Mn(OH)2 (pyrochroite) | experimental | unit cell a = 3.322 Å, c = 4.734 Å
RhTaO4 (P42/mnm, rutile) | experimental | unit cell a = 4.684 Å, c = 3.02 Å
Cd10(AsO4)6Cl2 (apatite) | experimental | unit cell a = 10.04 Å
Cd2Ge7O16 (P-4b2) | experimental | unit cell a = 11.31 Å, c = 4.63 Å
Y0.99Tm0.01Se (Fm-3m, rock-salt) | experimental | unit cell a = 5.72 Å
UMn2 (fcc) | experimental | unit cell a = 7.148 Å
Cu5FeS4 (low-bornite (tetragonal), natural specimen, 298 K) | experimental | unit cell a = 10.94 Å, c = 21.88 Å
YbGaZn3O6 (R-3m, (1,3)-type) | experimental | unit cell a = 3.352 Å, c = 40.76 Å